Experimental results

## Mn3Al2(SiO4)3 (Ia-3d, garnet)
Experimental results
unit cell: a = 11.59 Å

## Dy2CoGe2 (Sc2CoSi2 type, monoclinic, gamma = 117.33 deg)
Experimental results
unit cell: a = 10.467 Å, b = 10.132 Å, c = 4.178 Å

## ThNi2Si2 (I4/mmm, ThCr2Si2 type)
Experimental results
unit cell: a = 4.076 Å, c = 9.551 Å

## TbNiAl2 (polycrystal, MgCuAl2 type)
Experimental results
unit cell: a = 4.042 Å, b = 10.263 Å, c = 6.893 Å

## FeP2 (C18 (marcasite) type)
Experimental results
unit cell: a = 2.725 Å, b = 4.975 Å

## Sr3Fe2O7 (I4/mmm, ceramic, n = 2 Ruddlesden-Popper, oxygen-deficient (7-delta), in air, 1173 K)
Experimental results
unit cell: a = 3.929 Å, c = 20.413 Å

## AuAlHf2 (Fd-3m, powder, Ti2Ni type)
Experimental results
unit cell: a = 12.1 Å

## Nb5Ge3 (hexagonal, impurity phase in deposited Nb3Ge)
Experimental results
unit cell: a = 7.72 Å

## SrFe0.67Ti0.33O3 (Fm-3m, powder, cubic perovskite, doubled cell, annealed in nitrogen, 298 K)
Experimental results
unit cell: a = 7.83 Å

## Al3Si3N5O3 (β)
Experimental results
unit cell: c = 2.995 Å

## AuI (P42/ncm, AuI type, tetragonal)
Experimental results
unit cell: a = 4.36 Å

## CsBrO3 (R3m, G0_7 type)
Experimental results
unit cell: a = 6.47 Å, c = 8.18 Å

## TbH3 (P63/mmc, LaF3 type (tysonite))
Experimental results
unit cell: a = 3.7 Å, c = 6.658 Å

## DyPO4(H2O)0.5 (P6222, hexagonal)
Experimental results
unit cell: a = 6.8 Å, c = 6.29 Å

## SiO2 (Fd-3m, β-cristobalite, 563 K)
Experimental results
unit cell: a = 7.13 Å

## CaWO4 (I41/a)
Experimental results
unit cell: a = 5.24 Å, c = 11.38 Å

## ZrSiO4 (I41/amd, zircon, nonmetamict)
Experimental results
unit cell: a = 6.606 Å, c = 5.98 Å

## XeF5RuF6 (orthorhombic)
Experimental results
unit cell: a = 16.771 Å, b = 8.206 Å, c = 5.617 Å

## WSi2 (I4/mmm, C11)
Experimental results
unit cell: a = 3.211 Å, c = 7.868 Å

## CdIn2Te4 (I-4, thiogallate)
Experimental results
unit cell: a = 6.23 Å

## CuGa2O4 (Fd-3m, spinel)
Experimental results
unit cell: a = 8.31 Å

## GdCrB4 (powder, YCrB4 type)
Experimental results
unit cell: b = 11.55 Å, c = 3.485 Å

## MnCo0.8Be1.2 (Fd-3m, MgCu2 type)
Experimental results
unit cell: a = 6.2 Å

## KO2 (tetragonal)
Experimental results
unit cell: a = 4.033 Å, c = 6.699 Å